Laboratory data

formula	bond length (experimental) [Å]
PH4I (for P-H)	1.4
Si (diamond, for Si-Si)	2.4
K8Co2(O2)(CN)10(NO3)2(H2O)4 (bridging peroxo group, for O-O)	1.4
FeSi2 (Cmce, OsSi2 type, shortest of several Si-Si distances, for Si-Si, 298 K)	2.4
S (Fddd, orthorhombic (rhombic sulfur), for S-S)	2
Cs2MnCl4(H2O)2 (P-1, for Mn-O)	2.1
PuO2 (for Pu-O)	2.3
CrO2 (P42/mnm, powder, rutile, four equal bonds of MX6 octahedron, for Cr-O, 10 K)	1.9
NaCl (for Na-Cl)	2.8
K1.75Pt(CN)4(H2O)1.5 (Pt-Pt spacing along chain, for Pt-Pt)	3
Ag2SO3 (P21/c, for Ag-S)	2.5
Y2Mo2O7 (Fd-3m, pyrochlore, Y-O2 pair, average structure, for Y-O, 300 K)	2.2
Yb2SiO5 (C2/c, RE Oxy B type, monoclinic B2/b, mean over sevenfold coordinated Yb(1) site, for Yb-O)	2.3
K2As2F8O2 (bridging O, for As-O)	1.8
Ga3Te3I (Ga(II)-Ga(II) bond, for Ga-Ga)	2.5
NbO2 (I41/a, low-temperature tetragonal (distorted rutile), Nb(1)-O(2), for Nb-O)	1.9
Ag (in-plane lattice spacing of (111) surface, for Ag-Ag)	2.9
SeNiO3 (Pnma, powder, orthorhombic perovskite, average of short bonds, for Se-O, 298 K)	1.7
SmSI (R-3m, rhombohedral, for Sm-I)	3.3
H3PO4 (P21/c, monoclinic, single short P-O bond in PO4 tetrahedron, for P-O)	1.5
S (α-S8, within the molecule, for S-S)	2
Cs11O3 (shortest intracluster distance, on cluster trigonal axis, for Cs-Cs)	3.7
MgAl2O4 (Fd-3m, spinel, octahedral site, for Al-O, 1933 K)	2
CuCrO4 (Cmcm, shorter of two distances, for Cu-O)	2